Table 3. Forbidden gap of some solids
Material	Eg (eV)
MgSrSnSe4	1.8
strontia (SrO)	5.8